BeSe by measurement -> cohesive energy 725 kJ/mol
Cd (sublimation enthalpy at 25 C, 298 K) by measurement -> cohesive energy 112.8 kJ/mol
Pb by measurement -> cohesive energy 195 kJ/mol
Rb (enthalpy of atomization to monatomic gas at 298 K, 298 K) by measurement -> cohesive energy 80.9 kJ/mol
Al (enthalpy of atomisation at 298 K, 298 K) by measurement -> cohesive energy 330 kJ/mol
Na (Im-3m, bcc, atomisation enthalpy at 298 K, 298 K) by measurement -> cohesive energy 108.4 kJ/mol
Na (atomization enthalpy at 298 K, 298 K) by measurement -> cohesive energy 108 kJ/mol
Ag (standard enthalpy of atomization, 298 K) by measurement -> cohesive energy 285 kJ/mol
B (R-3m, β-rhombohedral, sublimation enthalpy) by measurement -> cohesive energy 554 kJ/mol
MnS by measurement -> cohesive energy 773 kJ/mol
Be (enthalpy of formation of the gas at 298.15 K, 298.15 K) by measurement -> cohesive energy 324.6 kJ/mol
Y (heat of sublimation) by measurement -> cohesive energy 416.7 kJ/mol
Zr (P63/mmc, hcp, standard enthalpy of atomisation) by measurement -> cohesive energy 610.9 kJ/mol
C (standard enthalpy of atomization) by measurement -> cohesive energy 716.7 kJ/mol
Ti (enthalpy of atomisation at 298 K, not 0 K, 298 K) by measurement -> cohesive energy 469.9 kJ/mol
Ti (hcp) by measurement -> cohesive energy 489.4 kJ/mol